Measured properties

In the laboratory, CdBr2 (hexagonal, 298 K) shows a standard entropy of 137 J/(mol K).